Experimental results

Experiment gives Mo0.7Si0.3 (amorphous, film, 6 nm thick film, mean-field transition, x approximately 0.7) a superconducting temperature of 2.2 K.

Experiment gives TlBa2CuO5 (P4/mmm, highest Tc, O5-delta) a superconducting temperature of 9.5 K.

Experiments find that Ba2Ca2Cu3O8 (I4/mmm, maximum Tc) has a superconducting temperature of 126 K.

Experiments find that Mo2BC has a superconducting temperature of 7 K.